compound, source, diffusion prefactor D0 [cm²/s]
Ba (for H), measured, 0.004
"ZnS (for Au, 773 to 1073 K)", measured, 0.00017
"Ti (Im-3m, β, for Co, 1673 to 1923 K)", measured, 0.11
"Ti (α, for N, 1173 to 1673 K)", measured, 0.055
"Nb (self-diffusion, for Nb)", measured, 1.1
"Fe (α, for Si, 1100 to 1173 K)", measured, 1.7
"Ti0.73Mo0.27 (beta, for O)", measured, 5800
"Be (P63/mmc, hcp, for Be, along c, 833 to 1321 K)", measured, 0.62
"Si (low doping concentration, for Sb)", measured, 41
"Pd (Fm-3m, fcc, for H)", measured, 0.0043
"Cu (interdiffusion, small Pt content, for Pt, 1023 to 1348 K)", measured, 0.67
"PbSe (film, for H, 294 to 369 K)", measured, 1.1e-07
"Mo (for Mo, 2000 to 2200 K)", measured, 2.8
"NiS (for Ni, 723 to 873 K)", measured, 0.00032
"CuZn (β-brass, disordered, for Zn, 772 to 991 K)", measured, 0.0035
"InP (for Fe, 873 to 1223 K)", measured, 3
"ZnSe (for Zn, 1000 to 1100 K)", measured, 1000
"Ni (polycrystal, for Ni, 1369 to 1668 K)", measured, 1.9
"Ti (Im-3m, β, for Sc, 1173 to 1523 K)", measured, 0.0021
"Zn (hcp, for Zn)", measured, 0.1
"Pd (tritium, for T, 273 to 323 K)", measured, 0.0072
"Fe (polycrystal, γ, for V, 1393 to 1653 K)", measured, 0.28
"Bi2Te3 (for Cu, in the basal plane, 298 to 723 K)", measured, 0.0034
"Si (substitutional Au, for Au)", measured, 0.0027
"Pr (for Pr, 1100 to 1200 K)", measured, 0.087
"Ag0.992Sn0.008 (for Ag, 893 to 1073 K)", measured, 0.12
"Ag (fcc, high-temperature part of curved Arrhenius plot, for Ag, 594 to 994 K)", measured, 3.3
"Cr0.819Ni0.181 (polycrystal, for Cr, 1423 to 1688 K)", measured, 0.28
"Fe0.6668Ti0.3332 (polycrystal, for Fe, 1123 to 1373 K)", measured, 12
"Nb5Ge3 (polycrystal, interdiffusion, for Ge, 1243 to 1723 K)", measured, 0.63
"NbGe2 (polycrystal, interdiffusion, for Ge, 1243 to 1723 K)", measured, 0.064